Laboratory data

Co0.7Zn0.3Fe2O4 (223 K) by measurement -> magnetic anisotropy constant 0.1203 MJ/m³
Fe3O4 (cubic, 298 K) by measurement -> magnetic anisotropy constant -0.013 MJ/m³
FeNi (P4/mmm, film, L10, uniaxial Ku, shape anisotropy corrected, order parameter S about 0.5) by measurement -> magnetic anisotropy constant 0.5 MJ/m³
Fe0.1Co0.1Ni0.8 (K1; composition in %, 473 K) by measurement -> magnetic anisotropy constant -0.0002 MJ/m³
Mn1.4Fe1.6O4 (88 K) by measurement -> magnetic anisotropy constant -0.019 MJ/m³
Ti0.04Fe2.96O4 (K1, 200 K) by measurement -> magnetic anisotropy constant -0.0206 MJ/m³
Y2.31Eu0.65Tb0.04Ga1.15Fe3.85O12 (film, uniaxial Ku of [111] epitaxial film, not cubic K1; nominal composition) by measurement -> magnetic anisotropy constant 0.00102 MJ/m³
Co (hcp, K1, 4.2 K) by measurement -> magnetic anisotropy constant 0.766 MJ/m³
BaZn2Fe16O27 (W-type hexaferrite, 300 K) by measurement -> magnetic anisotropy constant 0.25 MJ/m³
Co (hcp, uniaxial Ku1, 298 K) by measurement -> magnetic anisotropy constant 0.41 MJ/m³
Sm3Co11B4 (K1, 298 K) by measurement -> magnetic anisotropy constant 0.72 MJ/m³
Tm3Fe5O12 (Ia-3d, garnet, K1, 77 K) by measurement -> magnetic anisotropy constant -0.003 MJ/m³
Gd22Tb4Fe74 (amorphous, film, uniaxial anisotropy constant Ku) by measurement -> magnetic anisotropy constant 0.04 MJ/m³
MnFe2O4 (spinel, K1, 298 K) by measurement -> magnetic anisotropy constant -0.004 MJ/m³
BaFe18O27 (P63/mmc, W-type hexaferrite, K1, 290 K) by measurement -> magnetic anisotropy constant 0.34 MJ/m³
Sm2Fe17N3 (rhombohedral) by measurement -> magnetic anisotropy constant 8.6 MJ/m³
Fe3O4 (290 K) by measurement -> magnetic anisotropy constant -0.014 MJ/m³
Fe (K1, 473 K) by measurement -> magnetic anisotropy constant 0.03 MJ/m³
YCo4B (K1, 6 K) by measurement -> magnetic anisotropy constant -0.764 MJ/m³
Li0.5Fe2.5O4 by measurement -> magnetic anisotropy constant -0.0083 MJ/m³
Co (Fm-3m, fcc, 298 K) by measurement -> magnetic anisotropy constant -0.07 MJ/m³
NiFe2O4 (Fd-3m, spinel, K1, 298 K) by measurement -> magnetic anisotropy constant -0.0062 MJ/m³
Y1Gd0.9Tm1.1Ga0.75Fe4.25O12 (film, uniaxial Ku of [111] epitaxial film, not cubic K1; nominal composition) by measurement -> magnetic anisotropy constant 0.00088 MJ/m³
Fe14Pr2B (300 K) by measurement -> magnetic anisotropy constant 4.5 MJ/m³
YCo5 (K1, uniaxial, easy axis c, 298 K) by measurement -> magnetic anisotropy constant 5.5 MJ/m³
Ni2MnGa (14M martensite, between c and b axes, nominal composition) by measurement -> magnetic anisotropy constant 0.07 MJ/m³
Dy (P63/mmc, hcp, low temperature) by measurement -> magnetic anisotropy constant -55 MJ/m³
Mn1.8Fe1.2O4 (88 K) by measurement -> magnetic anisotropy constant -0.0125 MJ/m³
Fe (Im-3m, bcc, K1) by measurement -> magnetic anisotropy constant 0.0548 MJ/m³
Fe7Se8 (hexagonal, K1, 280 K) by measurement -> magnetic anisotropy constant 0.25 MJ/m³
Mn0.819Fe2.135O4 (200 K) by measurement -> magnetic anisotropy constant -0.00355 MJ/m³
Fe3O4 (K1, 200 K) by measurement -> magnetic anisotropy constant -0.0135 MJ/m³